Reported measurements

Experiment gives MnAl2Si2O6(OH)4 (Ccce, at 589 nm, carpholite, greatest principal value) a refractive index of 1.64.